Values from experiment

Si3N4 (ceramic, 1473 K) | measured | thermal conductivity 13.8 W/(m K)
Mg (293 K) | measured | thermal conductivity 168 W/(m K)